Bi0.5Ca2.5Fe3.75V1.25O12 (along [100], 300 K) | lab-measured | saturation magnetostriction -2.6 10⁻⁶
NiFe2O4 (Fd-3m, inverse spinel, along [111], 298 K) | lab-measured | saturation magnetostriction -21 10⁻⁶
Y2Fe14B (80 K) | lab-measured | saturation magnetostriction 8 10⁻⁶
Co75Si15B10 (amorphous, 298 K) | lab-measured | saturation magnetostriction -3.5 10⁻⁶
Fe0.81Ga0.19 (polycrystal, A2, directionally grown rod, 10 mm/h, along rod axis, strong <001> texture, no prestress) | lab-measured | saturation magnetostriction 128 10⁻⁶
Y3Fe4.2Ga0.8O12 (garnet, along [111], 300 K) | lab-measured | saturation magnetostriction -1 10⁻⁶
NiFe2O4 (Fd-3m, spinel, along [111], 293 K) | lab-measured | saturation magnetostriction -22 10⁻⁶
Fe3O4 (spinel, along [111]) | lab-measured | saturation magnetostriction 81 10⁻⁶
Fe0.942Si0.058 (bcc, approximate value, along [100]) | lab-measured | saturation magnetostriction 27 10⁻⁶
Fe0.925Si0.075 (along [100], 293 K) | lab-measured | saturation magnetostriction 25 10⁻⁶
Fe2.44Ti0.56O4 (along [100], 77 K) | lab-measured | saturation magnetostriction 1000 10⁻⁶
Mn0.7Mg0.44Fe1.86O4 (along [100], 298 K) | lab-measured | saturation magnetostriction -36 10⁻⁶
Fe3O4 (Fd-3m, magnetite, along [100], 298 K) | lab-measured | saturation magnetostriction -20 10⁻⁶
Fe72.5Ga27.5 (polycrystal, directionally grown, [001] textured, quenched from 830 C, A2 or DO3 phase) | lab-measured | saturation magnetostriction 271 10⁻⁶
Ni (approximate value) | lab-measured | saturation magnetostriction -34 10⁻⁶
MnFe2O4 (spinel, 298 K) | lab-measured | saturation magnetostriction -5 10⁻⁶
Bi0.5Ca2.5Fe3.75V1.25O12 (along [100], 77 K) | lab-measured | saturation magnetostriction -4.5 10⁻⁶
Ni0.7841Fe0.1602Mo0.0085Cu0.0221Cr0.0112V0.0138 (along [100]) | lab-measured | saturation magnetostriction 3 10⁻⁶
Fe0.976Ti0.024 (along [111], 293 K) | lab-measured | saturation magnetostriction -13 10⁻⁶
Ni0.588Fe0.412 (60 wt% Ni, along [100]) | lab-measured | saturation magnetostriction 27 10⁻⁶
Fe62Ni16Si8B14 (amorphous) | lab-measured | saturation magnetostriction 10 10⁻⁶
Fe56Co7Ni7Zr10B20 (amorphous, bulk metallic glass, annealed 300 s at 800 K) | lab-measured | saturation magnetostriction 10 10⁻⁶
Ni70Co30 | lab-measured | saturation magnetostriction -16 10⁻⁶
Li0.5Fe2.5O4 (inverse spinel, ordered, along [111], 298 K) | lab-measured | saturation magnetostriction 1 10⁻⁶